Measured properties

| composition | activation energy of diffusion [kJ/mol], lab-measured |
|---|---|
| Na2CaMg5Si8O22(OH)2 (richterite, diffusion of water, for H2O) | 157 |
| Fe (for Co, 1073 to 1178 K) | 270.5 |
| Si (for Si) | 460.3 |
| Fe (for Be, 1373 to 1623 K) | 241.2 |
| LiNbO3 (through X-cut face, for Er, along a, 1273 to 1373 K) | 289 |
| Fe71.4Co28.6 (polycrystal, fcc, for Co, 1333 to 1583 K) | 266.3 |
| Ag0.9584Cu0.0416 (polycrystal, for Ag, 973 to 1163 K) | 195.1 |
| CsI (for Cs, 570 to 770 K) | 158 |
| Ba (chemical diffusion, dilute solute, for H, 473 to 893 K) | 19 |
| ZrSiO4 (I41/amd, zircon, 4He, natural, radiation-damaged, 4.0e18 alpha/g, for He, along c) | 107 |
| U0.3Zr0.7 (γ, chemical interdiffusion, for U-Zr, 1223 to 1348 K) | 124.4 |
| Fe (Fm-3m, γ, fcc, for Mo) | 239.8 |
| TiO2 (for O, 1223 to 1723 K) | 251.2 |
| Ni0.507Co0.493 (for Ni, 1377 to 1620 K) | 255.8 |
| Fe (polycrystal, for Ni, 1258 to 1578 K) | 283.5 |
| Fe (Im-3m, α, for C) | 83 |
| Mo (for C) | 171 |
| CoO (for Co, 1073 to 1623 K) | 144.4 |
| Cu (self-diffusion, for Cu) | 196 |
| UO2 (fluorite, approximate, low temperature, interstitial mechanism, for O) | 117 |
| U (α, for U, 850 to 920 K) | 168 |
| Pr (polycrystal, α, for Cu, 926 to 1059 K) | 75.8 |
| Co0.726Ni0.274 (polycrystal, contains 0.1-0.2 Mg, for Ni) | 281.4 |
| Ni75.9Al24.1 (Pm-3m, L1_2, for Ge) | 369 |